## InBr3 (298 K)
Measured results
formation enthalpy: -97.2 kcal/mol

## Tl2O (298 K)
Measured results
formation enthalpy: -42 kcal/mol